Measured properties

Cd2ZrF8(H2O)6 (unique axis c, gamma 119.82 deg) | measured | unit cell a = 11.464 Å, b = 13.732 Å, c = 8.223 Å
NH4NiAlF6 (Fd-3m, RbNiCrF6 type) | measured | unit cell a = 9.96 Å
PbSbO2Cl (nadorite) | measured | unit cell a = 5.6 Å, b = 5.44 Å, c = 12.22 Å
Ca2Mg(AsO4)2(H2O)2 (wendwilsonite) | measured | unit cell a = 5.806 Å, b = 12.912 Å, c = 5.623 Å
Sr(Ca0.5Re0.5)O3 (perovskite type, orthorhombic) | measured | unit cell a = 5.76 Å, b = 8.21 Å, c = 5.85 Å
Li4GeS4 (orthorhombic) | measured | unit cell b = 7.77 Å
Co2NbGa (Fm-3m, L2_1) | measured | unit cell a = 5.95 Å
Ba(Mn0.5Re0.5)O3 (perovskite, (NH4)3FeF6 structure) | measured | unit cell a = 8.18 Å
CrI2 | measured | unit cell a = 3.9 Å, b = 7.57 Å, c = 13.54 Å
KMg3(OH)2Si3AlO10 (phlogopite 1M) | measured | unit cell a = 5.31 Å, b = 9.19 Å
CsBO2 | measured | unit cell c = 8.36 Å
Hf (α, close-packed hexagonal) | measured | unit cell a = 3.188 Å, c = 5.042 Å
CuO (monoclinic) | measured | unit cell a = 4.65 Å, b = 3.41 Å, c = 5.11 Å
K2H(SO4)(IO3) (monoclinic, unique axis c, gamma 93 deg) | measured | unit cell a = 13.94 Å, b = 7.41 Å, c = 7.25 Å
LiFePO4 (triphylite) | measured | unit cell a = 10.31 Å, b = 6 Å, c = 4.69 Å
K4(H2O)4GeTe4 (203 K) | measured | unit cell a = 19.43 Å, b = 7.413 Å, c = 13.845 Å
Se (gamma (A8)) | measured | unit cell a = 4.36 Å, c = 4.95 Å
Zn0.93Mn0.07O (P63mc, film, wurtzite) | measured | unit cell a = 3.25 Å, c = 5.24 Å
Nb (Im-3m, bcc) | measured | unit cell a = 3.299 Å
Ni3(Cr(CN)6)2(H2O)6 (powder) | measured | unit cell a = 10.352 Å
PbNb2O6 (orthorhombic, ferroelectric phase) | measured | unit cell a = 17.65 Å, b = 17.91 Å, c = 7.736 Å
BaRu2Fe4O11 (P63/mmc) | measured | unit cell a = 5.853 Å, c = 13.587 Å
Yb (Im-3m, bcc, high-temperature form, above 798 C) | measured | unit cell a = 4.44 Å
Ga3K (I-4m2, Ga3Rb type) | measured | unit cell c = 14.799 Å
Ce6Ni6P17 (bcc) | measured | unit cell a = 10.114 Å
Ba8.01Ga15.89Zn0.006Sn30.10 (I-43m, type-VIII clathrate, 300 K) | measured | unit cell a = 11.592 Å
Yb0.82Tm0.18S (Fm-3m, film, NaCl type) | measured | unit cell a = 5.66 Å
Hg2Br2 (I4/mmm) | measured | unit cell a = 4.667 Å, c = 11.138 Å
Ce2S3 (cubic) | measured | unit cell a = 8.628 Å
Mo6Se4S4 (metastable phase from indirect synthesis) | measured | unit cell a = 9.39 Å, c = 10.89 Å
Ba5Fe9S18 (P4/ncc) | measured | unit cell a = 7.776 Å, c = 49.86 Å
Pb(Lu0.5Ta0.5)O3 (monoclinic) | measured | unit cell a = 4.153 Å